- Te (3d3/2, from valence band top, for Te): core-level binding energy (measured) 583.4 eV
- BaCO3 (3d5/2, carbonate formed on metal, for Ba): core-level binding energy (measured) 780.7 eV
- Al2O3 (O 1s, for O): core-level binding energy (measured) 531.2 eV
- Cu2ZnSnS4 (film, 3d3/2, for Sn): core-level binding energy (measured) 495.3 eV
- CaCl2 (2p3/2, for Ca): core-level binding energy (measured) 348.1 eV
- AlN (2p, for Al): core-level binding energy (measured) 74 eV
- SiO2 (2p, for Si): core-level binding energy (measured) 102.5 eV
- NiAu (2p3/2, for Ni): core-level binding energy (measured) 852.1 eV
- K2Pd(CN)4 (3d5/2, for Pd): core-level binding energy (measured) 339.2 eV
- Nb2O5 (1s, referenced to C 1s at 285.0 eV, for O): core-level binding energy (measured) 530.8 eV
- V2O5 (2p3/2, C 1s = 285.0 eV reference, for V): core-level binding energy (measured) 517.5 eV
- Pm (3d5/2, for Pm): core-level binding energy (measured) 1027 eV
- NiSO4 (2p3/2, C 1s = 285.0 eV reference, for Ni): core-level binding energy (measured) 857.1 eV
- W (4s, for W): core-level binding energy (measured) 594.3 eV
- Cu (2p1/2, for Cu): core-level binding energy (measured) 952.5 eV
- V (2s, for V): core-level binding energy (measured) 627 eV